Experimental results

By experiment, one obtains for CrBr2 a melting point of 842 °C.
By experiment, one obtains for MgCr2O4 (picrochromite) a melting point of 2330 °C.